Ti (400 K) by measurement -> thermal conductivity 20 W/(m K)